Measured properties

Experiment gives ZnS (cubic, approximate, thermal dissociation energy of free exciton) an exciton binding energy of 0.04 eV.
Experiment gives NaCl an exciton binding energy of 0.9 eV.
Experiment gives CsF an exciton binding energy of 0.5 eV.
Experiments find that ZnO (P63mc, wurtzite, A exciton, low temperature) has an exciton binding energy of 0.059 eV.
Experiment gives CuAl0.8Ga0.2Se2 (A exciton, 10 K) an exciton binding energy of 0.024 eV.
Experiment gives CdS (P63mc, wurtzite, C exciton, at or below 15 K) an exciton binding energy of 0.029 eV.
Experiments find that GaAs (approximate, rounded value) has an exciton binding energy of 0.004 eV.
Experiment gives NaCl (n=1 Frenkel exciton) an exciton binding energy of 0.8 eV.
Experiments find that C (Fd-3m, diamond, indirect exciton, 100 K) has an exciton binding energy of 0.08 eV.